Experimental results

## Y2.97Nd0.03Al5O12
Experimental results
density: 4.56 g/cm³